Experimental results

## CdSb (286 K)
Experimental results
unit cell: a = 6.471 Å

## Ni0.6Fe2.4O4 (Fd-3m, spinel)
Experimental results
unit cell: a = 8.35 Å

## Ag2S (argentite, cubic, high-temperature form, 179-586 C)
Experimental results
unit cell: a = 4.89 Å

## NaAlSi2O6(H2O) (S6_1 type, cubic)
Experimental results
unit cell: a = 13.71 Å

## BaCrO4 (barite type)
Experimental results
unit cell: a = 9.103 Å, b = 5.526 Å, c = 7.337 Å

## CaSO4(H2O)2 (gypsum)
Experimental results
unit cell: a = 5.679 Å, b = 15.202 Å, c = 6.523 Å

## BaAl3(PO4)(PO3OH)(OH)6 (gorceixite, hydrothermally synthesized)
Experimental results
unit cell: a = 7.059 Å, c = 17.275 Å

## MgSO4(H2O) (kieserite)
Experimental results
unit cell: a = 7.511 Å, b = 7.611 Å, c = 6.921 Å

## InVSe2O8
Experimental results
unit cell: a = 4.635 Å, b = 6.911 Å, c = 10.507 Å

## ZrSi (B27 orthorhombic)
Experimental results
unit cell: a = 6.972 Å, b = 3.784 Å, c = 5.301 Å

## Ce2O3 (P-3m1, D5_2 type)
Experimental results
unit cell: a = 3.89 Å, c = 6.07 Å

## BeCl2 (β' (cubic))
Experimental results
unit cell: a = 8.27 Å

## BeAl2O4 (olivine)
Experimental results
unit cell: b = 9.404 Å

## U3Sb4 (I-43d, Th3P4 type)
Experimental results
unit cell: a = 9.095 Å

## In0.9818Ga0.0182 (I4/mmm, A6)
Experimental results
unit cell: a = 3.244 Å, c = 4.936 Å

## TiS2 (P-3m1)
Experimental results
unit cell: a = 3.409 Å

## KMnO4 (barite type)
Experimental results
unit cell: b = 5.7 Å

## BaMnSnS4 (orthorhombic)
Experimental results
unit cell: b = 21.449 Å

## Zn(NH3)6Ag4Zn4Sn3Se13 (cubic)
Experimental results
unit cell: a = 18.968 Å

## KCd4Ga5Se12 (rhombohedral, hexagonal axes)
Experimental results
unit cell: a = 14.351 Å, c = 9.744 Å

## ZnSO4(H2O)6 (monoclinic)
Experimental results
unit cell: a = 9.95 Å

## KY(WO4)2 (monoclinic, I2/c setting)
Experimental results
unit cell: a = 8.05 Å, b = 10.35 Å, c = 7.54 Å

## H2O (P63/mmc, ice I, at atmospheric pressure, 100 K)
Experimental results
unit cell: a = 4.48 Å, c = 7.31 Å

## Ag2Pb2Pd9S4 (tetragonal)
Experimental results
unit cell: a = 7.973 Å, c = 9.139 Å

## SiC (β (cubic))
Experimental results
unit cell: a = 4.36 Å

## NH4Al3(SO4)2(OH)6 (R-3m, ammonioalunite)
Experimental results
unit cell: a = 7.013 Å, c = 17.855 Å

## KPO3
Experimental results
unit cell: a = 14.02 Å, b = 4.54 Å, c = 10.28 Å

## TbNi4Au (F-43m, powder, MgSnCu4 type)
Experimental results
unit cell: a = 7.074 Å

## RhF3 (D0_12)
Experimental results
unit cell: a = 4.89 Å, c = 13.65 Å

## Co3B (Fe3C type)
Experimental results
unit cell: a = 4.408 Å, b = 5.225 Å, c = 6.629 Å

## CdGeP2 (I-42d, chalcopyrite)
Experimental results
unit cell: a = 5.738 Å, c = 10.765 Å

## KB5O8 (β)
Experimental results
unit cell: b = 11.69 Å